Laboratory data

## LiNbO3 (at 1064 nm, trigonal, congruent melt, along c)
Experimental results
refractive index: 2.156

## KBr (at 1000 nm)
Experimental results
refractive index: 1.54

## KNbO3 (at 632.8 nm, n2, greatest principal value)
Experimental results
refractive index: 2.3296

## SiO2 (amorphous, at 240 nm, fused silica, 293 K)
Experimental results
refractive index: 1.513